Reported measurements

Zn0.6Cu0.4Ga0.4S1.4 (F-43m, sphalerite, solid solution with 40 mol% CuGaS2) by measurement -> unit cell a = 5.34 Å
DyCo12B6 (R-3m, SrNi12B6 type, 298 K) by measurement -> unit cell a = 9.444 Å
MoC (η, hexagonal, phase in sintered diamond-Mo composite) by measurement -> unit cell a = 3 Å, c = 14.52 Å
Be2B (Fm-3m, fluorite type) by measurement -> unit cell a = 4.661 Å
La (α, hcp) by measurement -> unit cell a = 3.74 Å
FeAsO4(H2O)2 (scorodite) by measurement -> unit cell a = 8.92 Å, b = 10.3 Å, c = 10.01 Å
NiMn (P4/mmm, L10) by measurement -> unit cell a = 3.67 Å, c = 3.55 Å
BiTeBr (P-3m1, hexagonal) by measurement -> unit cell a = 4.23 Å, c = 6.47 Å
Mn3O4 (tetragonal spinel) by measurement -> unit cell a = 8.124 Å
ZnLu2S4 (olivine type, along c) by measurement -> unit cell c = 6.261 Å
PbU7O22(H2O)12 (vandendriesscheite) by measurement -> unit cell a = 14.07 Å, b = 40.85 Å, c = 43.33 Å
BaFe2As2 (I4/mmm, ThCr2Si2 type, 298 K) by measurement -> unit cell a = 3.962 Å, c = 13.017 Å
TiBr4 by measurement -> unit cell a = 11.272 Å
UMn2 (fcc) by measurement -> unit cell a = 7.148 Å
SmOF (cubic) by measurement -> unit cell a = 5.519 Å
EuLa2S4 (I-43d, Th3P4 type) by measurement -> unit cell a = 8.745 Å
CsGaGeS4 (orthorhombic) by measurement -> unit cell a = 17.012 Å, b = 7.185 Å, c = 12.504 Å
LiNaSO4 (hexagonal) by measurement -> unit cell a = 7.64 Å
Fe0.91O (Fm-3m, wustite, NaCl type) by measurement -> unit cell a = 4.29 Å
ZrO2 (cubic) by measurement -> unit cell a = 5.124 Å
LaHo3S6 (monoclinic) by measurement -> unit cell a = 11 Å, b = 11.3 Å, c = 4 Å
KCl (reference value used as diffraction standard) by measurement -> unit cell a = 6.292 Å
ErNi0.51Ga1.49 (KHg2 type) by measurement -> unit cell a = 6.976 Å, b = 4.334 Å, c = 7.508 Å
KC8 by measurement -> unit cell a = 4.95 Å, c = 21.38 Å